formula, source, thermal conductivity [W/(m K)]
"Al2O3 (ceramic, 96-99% alumina substrate)", experimental, 30